- SiO2 (amorphous, Type II, flame-fused quartz, 273 to 573 K): linear thermal expansion coefficient (experimental) 0.55 10⁻⁶/K
- SiC (F-43m, 3C, 298 K): linear thermal expansion coefficient (experimental) 3.3 10⁻⁶/K